Measured properties

compound, source, superconducting temperature [K]
Tc, experimental, 7.8
"PbSr2Y0.63Ca0.37Cu2O7 (film, 1212, zero resistance, quenched from 815 C, oxygen content nominal)", experimental, 48